Values from experiment

C (diamond, donor, isolated substitutional nitrogen, type Ib, approximate, for N) by measurement -> defect level below the conduction band 1.7 eV
Si (for Hg) by measurement -> defect level below the conduction band 0.36 eV